Laboratory data

SrVO2.93 (Pm-3m, cubic perovskite, for Sr-O) was studied experimentally, and its bond length equals 2.7 Å.
As measured, CrO3 (bridging O, for Cr-O) is found to have a bond length of 1.8 Å.
MnS (mean metal-anion distance, for Mn-S) was studied experimentally, and its bond length equals 2.6 Å.
As measured, UO2(OH)2 (β, shortest bond, in uranyl group, for U-O) is found to have a bond length of 1.8 Å.
Co(NH3)6ZnCl4Cl (Pnma, to N(1) site, for Co-N) was studied experimentally, and its bond length equals 2 Å.
As measured, Na4PuO5 (I4/m, β, shorter bond (4x), for Pu-O) is found to have a bond length of 2.1 Å.
CeGa2 (AlB2 type, for Ga-Ga) was studied experimentally, and its bond length equals 2.5 Å.
Ca3Fe2Si3O12 (Ia-3d, garnet, X site, shorter of two sets of four, for Ca-O) was studied experimentally, and its bond length equals 2.4 Å.